Task: give the experimental result for Cr (at 668 nm).
Answer: extinction coefficient 4.3

Q: What extinction coefficient has been measured for Pb (film, at 1800 nm, 293 K)?
A: 10.

Task: give the experimental result for Cu (film, at 26.95 nm).
Answer: extinction coefficient 0.15

Q: What extinction coefficient has been measured for C (at 488 nm, graphite, in the basal plane)?
A: 1.3.

Q: What extinction coefficient has been measured for PbSe (at 193 nm, 298 K)?
A: 0.8.

Q: What extinction coefficient has been measured for Al (at 206.6 nm, 298 K)?
A: 2.4.

Task: give the experimental result for Fe (at 10000 nm).
Answer: extinction coefficient 30

Q: What extinction coefficient has been measured for Ge2Sb2Te5 (film, at 780 nm, crystalline phase, 298 K)?
A: 3.6.

Q: What extinction coefficient has been measured for Ir (at 2480 nm)?
A: 14.

Q: What extinction coefficient has been measured for La2O3 (amorphous, film, at 250 nm)?
A: 0.001.

Q: What extinction coefficient has been measured for Ag (at 633 nm)?
A: 3.8.

Q: What extinction coefficient has been measured for Ag (film, at 10000 nm, evaporated)?
A: 69.

Q: What extinction coefficient has been measured for C (amorphous, film, at 632 nm, diamond-like carbon, KrF laser-sputtered from graphite, 32% sp2)?
A: 0.14.

Task: give the experimental result for Mg (at 633 nm).
Answer: extinction coefficient 5.7

Task: give the experimental result for SiC (at 60 nm).
Answer: extinction coefficient 0.48

Q: What extinction coefficient has been measured for MoSi2 (I4/mmm, at 590.4 nm, C11b, along c)?
A: 2.8.

Task: give the experimental result for Nb (at 561 nm, bulk sample).
Answer: extinction coefficient 2.3

Task: give the experimental result for KCl (at 60.48 nm).
Answer: extinction coefficient 0.35

Task: give the experimental result for Si (at 15630 nm).
Answer: extinction coefficient 0.00016

Task: give the experimental result for GaAs (at 633 nm).
Answer: extinction coefficient 0.2

Q: What extinction coefficient has been measured for V (at 488 nm)?
A: 3.3.

Task: give the experimental result for Ir3Si5 (film, at 111.7 nm, polycrystalline film, at 11.10 eV).
Answer: extinction coefficient 0.66

Task: give the experimental result for Zn (at 589.3 nm, bulk metal).
Answer: extinction coefficient 4.8

Q: What extinction coefficient has been measured for SiO2 (amorphous, at 10600 nm)?
A: 0.022.

Task: give the experimental result for Ag (at 633 nm).
Answer: extinction coefficient 4

Q: What extinction coefficient has been measured for Sb (film, at 282 nm, evaporated)?
A: 1.6.

Q: What extinction coefficient has been measured for Ti (polycrystal, at 476.9 nm)?
A: 2.3.

Task: give the experimental result for BiF3 (film, at 10600 nm).
Answer: extinction coefficient 0.0008

Task: give the experimental result for In (film, at 1500 nm, 295 K).
Answer: extinction coefficient 11

Q: What extinction coefficient has been measured for InAs (at 688.8 nm)?
A: 0.53.

Task: give the experimental result for SiO2 (at 8200 nm, quartz, along c).
Answer: extinction coefficient 0.58

Q: What extinction coefficient has been measured for Mn (at 520.9 nm)?
A: 3.2.